Measured properties

Y2Fe17N3 (298 K) by measurement -> saturation magnetisation 1.46 T
FeBO3 (R-3c, calcite type, weak ferromagnetic moment, 300 K) by measurement -> saturation magnetisation 0.011 T
Mg0.270Mn0.870Fe1.833O4 (ceramic, 13% porosity, 300 K) by measurement -> saturation magnetisation 0.333 T
Ni49.8Mn29.6Ga20.6 (NM martensite) by measurement -> saturation magnetisation 0.506 T
Fe2O3 (hematite (α), weak ferromagnetism) by measurement -> saturation magnetisation 0.00327 T
Fe0.942Si0.058 (grain-oriented, 3 wt% Si, 298 K) by measurement -> saturation magnetisation 2.03 T
Fe0.71Al0.29 (polycrystal, saturation induction Bs, slowly cooled from 750 C, 298 K) by measurement -> saturation magnetisation 0.763 T
Ni (saturation flux density, 298 K) by measurement -> saturation magnetisation 0.6 T
Ba3Fe32O49 (293 K) by measurement -> saturation magnetisation 0.503 T
CoPt (P4/mmm, L1_0, 298 K) by measurement -> saturation magnetisation 1 T
NiFe2O4 (298 K) by measurement -> saturation magnetisation 0.34 T
Co (saturation flux density, 99.8% purity, 300 K) by measurement -> saturation magnetisation 1.79 T